Experimental results

- GaAs (F-43m, zincblende, direct, at low temperature): band gap (experimental) 1.52 eV
- SiC (6H, below 5 K): band gap (experimental) 3.02 eV
- BN (hexagonal, reported as direct, from exciton absorption bands, deep-UV exciton absorption): band gap (experimental) 5.97 eV
- CdSe (F-43m, zincblende, 298 K): band gap (experimental) 1.68 eV